Values from experiment

[lab-measured] W (from polynomial fit against temperature, 298 K): heat capacity = 24.495 J/(mol K)
[lab-measured] CuO (298.15 K): heat capacity = 44.3 J/(mol K)
[lab-measured] GaAsO4 (298 K): heat capacity = 118.26 J/(mol K)
[lab-measured] Ni (polycrystal, electroformed, 99.8% pure, 273 to 373 K): heat capacity = 27 J/(mol K)